CsZnErTe3 is a semiconductor. Its band gap is 2.12 eV.

Cs2ZnGe3Se8 is characterized by a band gap of about 2.31 eV.